Experimental results

[measured] GaAs: pressure slope of the gap = 126 meV/GPa